- Ni(IO3)2 (monoclinic): monoclinic angle β (experimental) 101.3 °
- NaInBP2O8(OH) (monoclinic): monoclinic angle β (experimental) 94.07 °
- CaFeSi2O6 (hedenbergite, 298 K): monoclinic angle β (experimental) 104.8 °
- CuEr3.33Pb1.5Se7 (monoclinic): monoclinic angle β (experimental) 104.49 °
- Li3ZrSe3: monoclinic angle β (experimental) 99.1 °
- K2Pd(NO3)4: monoclinic angle β (experimental) 91.1 °
- WCl5: monoclinic angle β (experimental) 95.5 °
- Cs8(UO2)4(WO4)4(WO5)2 (monoclinic): monoclinic angle β (experimental) 90 °
- KAlSi3O8 (orthoclase (adularia)): monoclinic angle β (experimental) 116.1 °
- Mg3(PO4)2(H2O)8 (bobierrite): monoclinic angle β (experimental) 105 °
- CoRbPO4 (room-temperature form, NH4LiSO4-type framework): monoclinic angle β (experimental) 90.18 °
- NbBr5 (monoclinic): monoclinic angle β (experimental) 90 °
- FeTiH2: monoclinic angle β (experimental) 96.9 °
- Pb2P2Se6 (monoclinic): monoclinic angle β (experimental) 91.51 °
- NaAlSi2O6 (jadeite, 300 K): monoclinic angle β (experimental) 107.6 °
- BaCl2(H2O)2 (monoclinic, acute morphological angle): monoclinic angle β (experimental) 89 °